Experiment gives Cu0.95Si0.05 (intrinsic fault, 298 K) a stacking-fault energy of 0.018 J/m².
Experiments find that Mo0.97Cr0.03Si2 (I4/mmm, (110) face, C11b, nominal composition) has a stacking-fault energy of 0.297 J/m².
Experiments find that Cu0.9Al0.1 (approximate value, 4.5 wt% Al) has a stacking-fault energy of 0.012 J/m².
Experiment gives Ni (298 K) a stacking-fault energy of 0.128 J/m².
Experiments find that Ni74Al26 (complex stacking fault, from dislocation dissociation width) has a stacking-fault energy of 0.277 J/m².
Experiment gives Cu0.98Ge0.02 (fcc) a stacking-fault energy of 0.035 J/m².
Experiment gives Ag (fcc) a stacking-fault energy of 0.022 J/m².
Experiments find that Cu0.7Zn0.3 (fcc) has a stacking-fault energy of 0.012 J/m².
Experiments find that Al (intrinsic fault, 298 K) has a stacking-fault energy of 0.166 J/m².
Experiments find that Ag (fcc) has a stacking-fault energy of 0.016 J/m².
Experiment gives CdSe (P63mc, (0001) face, wurtzite, basal-plane fault) a stacking-fault energy of 0.01 J/m².
Experiments find that Ni75Al22Hf3 (Pm-3m, L12, complex stacking fault (CSF) on {111}, from superdislocation dissociation) has a stacking-fault energy of 0.46 J/m².
Experiment gives Co (P63/mmc, hcp, 300 K) a stacking-fault energy of 0.025 J/m².
Experiment gives Pb a stacking-fault energy of 0.025 J/m².
Experiments find that Ti0.46Al0.54 (P4/mmm, L1_0 gamma-TiAl, superlattice intrinsic fault (SISF), image-shift corrected, 298 K) has a stacking-fault energy of 0.14 J/m².
Experiment gives Cu0.913Sn0.087 (intrinsic fault, 298 K) a stacking-fault energy of 0.011 J/m².